Pb0.90Sn0.10Se (Fm-3m, 7.1e+19 carriers per cm³, rock-salt, n-type, Sb-doped, Hall, 298 K) was studied experimentally, and its electron mobility equals 230 cm²/(V s).

SiC (P63mc, 6H, approximate, high-purity material, along c) was studied experimentally, and its electron mobility equals 100 cm²/(V s).

GaAs (film, 2e+15 carriers per cm³, MBE epitaxial film, 300 K) was studied experimentally, and its electron mobility equals 7500 cm²/(V s).

Cs (Hall, 298 K) was studied experimentally, and its electron mobility equals 37.1 cm²/(V s).

ZnO (film, 2.3e+20 carriers per cm³, Ga-doped, sputtered at 2.2 mTorr) was studied experimentally, and its electron mobility equals 6.4 cm²/(V s).

As measured, CdTe (n-type, highest-mobility closely compensated material, 20 K) is found to have an electron mobility of 140000 cm²/(V s).

GaAs (film, 2e+14 carriers per cm³, approximate value, n-type epitaxial layer, 12 um thick, compensated, 300 K) was studied experimentally, and its electron mobility equals 8000 cm²/(V s).

As measured, CdS is found to have an electron mobility of 285 cm²/(V s).

PbS (highest value obtained, drift, 300 K) was studied experimentally, and its electron mobility equals 800 cm²/(V s).

GaAs (F-43m, zincblende, approximate, doping below 1e15 cm-3, 300 K) was studied experimentally, and its electron mobility equals 8000 cm²/(V s).

C (Fd-3m, film, diamond, P-doped 1e16 cm-3, homoepitaxial on (111), Hall) was studied experimentally, and its electron mobility equals 600 cm²/(V s).

As measured, GaAs (film, 2.5e+15 carriers per cm³, n-type vapour phase epitaxial, carriers given as N_D-N_A, Hall, 295 K) is found to have an electron mobility of 7650 cm²/(V s).

Si (1e+17 carriers per cm³, n-type, low field) was studied experimentally, and its electron mobility equals 800 cm²/(V s).

As measured, InSb (F-43m, zincblende) is found to have an electron mobility of 70000 cm²/(V s).

As measured, CdS (n-type, excess Cd, approximate, 298 K) is found to have an electron mobility of 200 cm²/(V s).

AlSb (cubic, 300 K) was studied experimentally, and its electron mobility equals 200 cm²/(V s).